Q: What magnetic order has been measured for Pd2MnSb (Fm-3m, L2_1)?
A: ferromagnetic.

Q: What magnetic order has been measured for HoFeO3 (perovskite)?
A: antiferromagnetic.

Task: give the experimental result for Yb0.89Fe4Sb12 (Im-3, polycrystal, filled skutterudite, weak itinerant ferromagnet).
Answer: magnetic order ferromagnetic

Q: What magnetic order has been measured for Fe0.65Co0.35 (cubic)?
A: ferromagnetic.

Q: What magnetic order has been measured for NiS2?
A: antiferromagnetic.

Task: give the experimental result for UMn2Si2.
Answer: magnetic order ferromagnetic

Task: give the experimental result for Cr2As (P4/nmm, Cu2Sb type).
Answer: magnetic order antiferromagnetic

Task: give the experimental result for CrSBr (ferromagnetic layers coupled antiferromagnetically along stacking direction).
Answer: magnetic order antiferromagnetic

Task: give the experimental result for NiCoSn.
Answer: magnetic order ferromagnetic

Q: What magnetic order has been measured for Ba2Mg2Fe12O22 (Y-type hexaferrite)?
A: ferrimagnetic.

Q: What magnetic order has been measured for Sr2FeMoO6 (B-site ordered perovskite)?
A: ferrimagnetic.

Task: give the experimental result for NiMnF6 (ordered VF3 type).
Answer: magnetic order ferromagnetic

Task: give the experimental result for GdNi3.
Answer: magnetic order ferrimagnetic

Task: give the experimental result for Ca2GaMnO5 (Pnma, brownmillerite, C-type).
Answer: magnetic order antiferromagnetic

Q: What magnetic order has been measured for GdMnO3 (orthorhombic perovskite, A-type)?
A: antiferromagnetic.

Task: give the experimental result for EuTiO3 (bulk, unstrained).
Answer: magnetic order antiferromagnetic

Q: What magnetic order has been measured for Bi0.5Sr0.5MnO3 (ceramic, tetragonal, pseudomonoclinic perovskite subcell)?
A: antiferromagnetic.

Task: give the experimental result for Tb (planar ferromagnet, low-temperature phase).
Answer: magnetic order ferromagnetic

Q: What magnetic order has been measured for Fe2O3 (R-3c, haematite, below the Morin temperature; weakly ferromagnetic by spin canting above it)?
A: antiferromagnetic.

Q: What magnetic order has been measured for Mn3Sn?
A: antiferromagnetic.

Task: give the experimental result for GdFe2Ge2 (I4/mmm, ThCr2Si2 type).
Answer: magnetic order antiferromagnetic

Task: give the experimental result for FeCO3 (at low magnetic field).
Answer: magnetic order antiferromagnetic

Task: give the experimental result for Cr2BeO4 (Pnma, helical).
Answer: magnetic order antiferromagnetic

Q: What magnetic order has been measured for Au4V (ordered bct, annealed 28 days at 300 °C)?
A: ferromagnetic.